Measured properties

Experiments find that MgO (periclase, 1000 K) has a Grüneisen parameter of 1.54. Experiment gives Au (derived from tabulated expansion, bulk modulus, density and specific heat) a Grüneisen parameter of 2.944. Experiment gives Sn (at normal volume (V/V0 = 1)) a Grüneisen parameter of 2.03. Experiments find that Mg has a Grüneisen parameter of 1.51. Experiments find that Pb (from cV/beta extrapolated to 0 K) has a Grüneisen parameter of 2.35. Experiments find that Ga (orthorhombic, 293 K) has a Grüneisen parameter of 1.45. Experiment gives SiO2 (quartz, 298 K) a Grüneisen parameter of 0.71. Experiment gives MgCO3 (R-3c, magnesite, macroscopic thermodynamic value) a Grüneisen parameter of 1.4. Experiments find that Sb has a Grüneisen parameter of 0.92. Experiments find that Os (close-packed) has a Grüneisen parameter of 2. Experiments find that KI (from expansion and compressibility, Cv taken as 3R) has a Grüneisen parameter of 1.61. Experiment gives CdI2 (P-3m1, CdI2 type, using Hill average bulk modulus) a Grüneisen parameter of 1.664.